AgLu(MoO4)2
Band gap: 3.08 eV

AgPbBiSe3
Band gap: 0.48 eV